Experimental results

formula & method & density [g/cm³] \\
\hline
SrS (cubic, theoretical density) & experiment & 3.67 \\